Experiment gives MgSiO3 (clinoenstatite) a unit cell of a = 9.62 Å, b = 8.825 Å, c = 5.188 Å.
Experiments find that Cs (263 K) has a unit cell of a = 6.13 Å.